formula, source, unit cell
V3Ga2N (cubic), lab-measured, a = 6.62 Å
"Sc3Si5 (AlB2 type, 298 K)", lab-measured, "a = 3.646 Å, c = 3.881 Å"